In the laboratory, Fe0.9087Cr0.0913 (polycrystal, α, paramagnetic, for Fe, 1050 to 1098 K) shows a diffusion prefactor D0 of 0.42 cm²/s.
According to lab measurements, Co79Fe21 (polycrystal, for Co, 1373 to 1573 K) has a diffusion prefactor D0 of 0.54 cm²/s.
According to lab measurements, Er (hexagonal, for Er, in the basal plane, 1475 to 1685 K) has a diffusion prefactor D0 of 4.5 cm²/s.
According to lab measurements, Fe0.936Cr0.064 (for Cr, 1073 to 1673 K) has a diffusion prefactor D0 of 1.2 cm²/s.